Values from experiment

- PbTe (Fm-3m, rock-salt): transverse speed of sound (measured) 1610 m/s
- Pb (annealed, 298 K): transverse speed of sound (measured) 700 m/s